Measured properties

In the laboratory, Lu2GeO5 (Q2 type, monoclinic, B2/b setting, unique axis c) shows a unit cell of a = 14.76 Å, b = 10.41 Å, c = 6.77 Å.

According to lab measurements, AgHgSI (high-temperature modification, orthorhombic) has a unit cell of c = 7.07 Å.

According to lab measurements, Nb2O5 (powder, monoclinic C2/c) has a unit cell of b = 4.88 Å, c = 5.56 Å.

In the laboratory, Ho2Fe14BH2.3 (powder, tetragonal) shows a unit cell of a = 8.82 Å, c = 12.05 Å.